formula, source, formation enthalpy [kJ/mol]
Y(OH)3 (298 K), lab-measured, -1413